Measured properties

As measured, Os (5p3/2, for Os) is found to have a core-level binding energy of 44.5 eV.

Co3O4 (2p1/2, for Co) was studied experimentally, and its core-level binding energy equals 794.5 eV.

As measured, Al (film, Al 2p, component in inner passive film, for Al) is found to have a core-level binding energy of 72.41 eV.

As measured, TiP (P63/mmc, TiAs type, 2p3/2, for P) is found to have a core-level binding energy of 128.4 eV.

As measured, Zn (3p3/2, for Zn) is found to have a core-level binding energy of 89 eV.

Cu2O (film, cuprite, 2p3/2, in TiO2/Cu2O composite film on wood, for Cu) was studied experimentally, and its core-level binding energy equals 932.9 eV.

As measured, LaB6 ((001) face, 5s, relative to Fermi level, for La) is found to have a core-level binding energy of 35.3 eV.

CdS (3d5/2, for Cd) was studied experimentally, and its core-level binding energy equals 405 eV.

Cu (3s, for Cu) was studied experimentally, and its core-level binding energy equals 122.5 eV.

As measured, Nb (2p1/2, for Nb) is found to have a core-level binding energy of 2465 eV.

Cu2ZnSnS4 (film, 2p1/2, SILAR film, for S) was studied experimentally, and its core-level binding energy equals 162.7 eV.

FeS2 (pyrite, 2p3/2, cleaved surface before etching, for Fe) was studied experimentally, and its core-level binding energy equals 707.2 eV.